Nb (293 K) by measurement -> heat capacity 6.012 cal/(mol K)
NdB6 (293 K) by measurement -> heat capacity 24.2 cal/(mol K)
ZnS (sphalerite, 298 K) by measurement -> heat capacity 11 cal/(mol K)
LaBr3 (298 K) by measurement -> heat capacity 24.429 cal/(mol K)
Nd (293 K) by measurement -> heat capacity 7.15 cal/(mol K)
Bi2O3 (298 K) by measurement -> heat capacity 27.2 cal/(mol K)
MgCl2(H2O)6 (292 to 342 K) by measurement -> heat capacity 77.1 cal/(mol K)
K2Zn(CN)4 (277 to 319 K) by measurement -> heat capacity 57.4 cal/(mol K)
Fe0.95O (wustite, 298 K) by measurement -> heat capacity 11.5 cal/(mol K)
HgI2 (red, 298 K) by measurement -> heat capacity 18.58 cal/(mol K)
FeAs2 (constant value given for the temperature range, 283 to 373 K) by measurement -> heat capacity 17.8 cal/(mol K)
UN (Fm-3m, NaCl type, 298 K) by measurement -> heat capacity 11.43 cal/(mol K)